Values from experiment

Ag (monovacancy, formation entropy assumed 1.5k) by measurement -> vacancy formation energy 1.09 eV
Pb (Fm-3m, fcc) by measurement -> vacancy formation energy 0.55 eV